Reported measurements

Task: give the experimental result for Pd (approximate, dissociative adsorption, per H2 molecule, for H2).
Answer: heat of adsorption 1 eV

Task: give the experimental result for C (graphite, differential heat, limit of zero coverage, for C6H6, 322.6 K).
Answer: heat of adsorption 0.37 eV

Q: What heat of adsorption has been measured for W ((111) face, single adatom binding energy, derived from desorption field relative to W adatom, for Os)?
A: 6.7 eV.

Task: give the experimental result for NiO ((100) face, low coverage, vacuum-cleaved, for CO).
Answer: heat of adsorption 0.3 eV